Reported measurements

composition & method & density [g/cm³] \\
\hline
WF6 & experiment & 4.6 \\
CoP3 (Im-3, skutterudite, 298 K) & experiment & 4.4 \\
NaH (Fm-3m, rock-salt) & experiment & 1.4 \\
CaO (lime) & experiment & 3.4 \\
Hg2GeSe4 (low-temperature tetragonal, calculated from lattice parameters, 298 K) & experiment & 7.2 \\
GaAs (1361 K) & experiment & 5.2 \\
Fe2O3 (γ (maghemite)) & experiment & 4.9 \\
OsO4 (298 K) & experiment & 5 \\
Lu2SiO5 (C2/c, Ce-doped) & experiment & 7.4 \\
GeO2 (trigonal) & experiment & 4.2 \\
Ag8SiTe6 (γ, cubic, calculated from lattice parameter, 298 K) & experiment & 7.2 \\
Be3Al2Si6O18 (beryl, 298 K) & experiment & 2.7 \\
U3O8 (orthorhombic) & experiment & 8.4 \\
Na3Mg(CO3)2Cl (northupite, calculated from X-ray cell) & experiment & 2.4 \\
AlB2 & experiment & 3.1 \\
Pu (ε, 763 K) & experiment & 17 \\
Na2B4O7(H2O)10 (printed as relative density) & experiment & 1.7 \\
MgO (ceramic, sintered, low porosity, 296 K) & experiment & 3.6 \\
Na2Ga2SnSSe5 (orthorhombic, calculated from X-ray cell) & experiment & 4.1 \\
CrPS4 (C2, directly measured density) & experiment & 2.9 \\
SiO2 (coesite) & experiment & 2.9 \\
C (P63/mmc, graphite, theoretical density of perfect crystal, 300 K) & experiment & 2.3 \\
Cu(IO3)2 (monoclinic) & experiment & 5.2 \\
MoSi2 & experiment & 6.1 \\
CeFe10Mo2 (I4/mmm, ThMn12 type, theoretical density from lattice constants) & experiment & 8.4 \\
Ca3Cr2Si3O12 (Ia-3d, uvarovite, garnet, 298 K) & experiment & 3.9 \\
FeB & experiment & 6.8 \\
TiF3 (R-3c, rhombohedral) & experiment & 3 \\
Ca3Al7.7Si3P4O23.5(OH)12.1F2(H2O)8 (krásnoite, trigonal, calculated from X-ray cell) & experiment & 2.5 \\
Ru(NH3)6Cl3 (C2/m) & experiment & 1.9 \\
Pt0.697Ir0.303 (293 K) & experiment & 22 \\
Pb3Sb2S6 (falkmanite, monoclinic) & experiment & 6.2 \\